compound	Young's modulus (lab-measured) [GPa]
TiB2 (film, 2.0 um sputtered coating on WC-Co)	390
Si (film, polysilicon MEMS layer)	162